Laboratory data

Q: What density has been measured for NH4CrO3F (orthorhombic)?
A: 2.22 g/cm³.

Q: What density has been measured for Sn2P2S6 (trigonal, calculated from lattice parameters)?
A: 4.09 g/cm³.

Q: What density has been measured for YCo5 (P6/mmm, CaCu5 type, X-ray density)?
A: 7.618 g/cm³.

Q: What density has been measured for Cu4NiGe2S7 (monoclinic, calculated from X-ray cell)?
A: 4.44 g/cm³.

Q: What density has been measured for Se (gray, 298 K)?
A: 4.8 g/cm³.

Task: give the experimental result for FeCr2O4 (chromite).
Answer: density 5.1 g/cm³

Q: What density has been measured for CaAl2Si2O8 (anorthite, triclinic)?
A: 2.76 g/cm³.

Q: What density has been measured for LaN (cubic, 298 K)?
A: 6.73 g/cm³.

Task: give the experimental result for Bi (298 K).
Answer: density 9.81 g/cm³

Q: What density has been measured for Mg2(CO3)(OH)2(H2O)3 (C2/m, artinite)?
A: 2.033 g/cm³.

Q: What density has been measured for Cd4SiSe6 (α, monoclinic, calculated from lattice parameters)?
A: 5.5591 g/cm³.

Task: give the experimental result for CaC2O4(H2O) (P21/c, whewellite, X-ray density).
Answer: density 2.22 g/cm³

Q: What density has been measured for Kr (solid, solidified gas)?
A: 3.09 g/cm³.

Q: What density has been measured for Bi4Ti3O12 (tetragonal)?
A: 7.96 g/cm³.

Q: What density has been measured for Ca(Ho0.5Ta0.5)O3 (perovskite-type)?
A: 6.642 g/cm³.

Task: give the experimental result for Ni0.771Fe0.229 (permalloy, composition converted from weight percent).
Answer: density 8.6 g/cm³

Task: give the experimental result for Pb3Zn3(TeO6)(AsO4)(OH)3 (P6/mmm, dugganite).
Answer: density 6.33 g/cm³

Task: give the experimental result for Nb6Sn5.
Answer: density 8.6 g/cm³

Q: What density has been measured for MoS2 (P63/mmc, film, 2H, PLD film 14 nm thick, laser energy density 100 mJ/cm2)?
A: 5.143 g/cm³.

Q: What density has been measured for RbHSO4 (orthorhombic, 289 K)?
A: 2.892 g/cm³.

Task: give the experimental result for NaAlSi3O8 (albite, natural mineral, given as specific gravity).
Answer: density 2.62 g/cm³

Task: give the experimental result for Sb2Te3 (solid at its melting point).
Answer: density 6.29 g/cm³

Task: give the experimental result for ZrH2.
Answer: density 5.47 g/cm³

Task: give the experimental result for Ti (commercially pure, relative density).
Answer: density 4.5 g/cm³